In the laboratory, Ba(OH)2(H2O)8 (at 589 nm, monoclinic, middle principal value) shows a refractive index of 1.5017.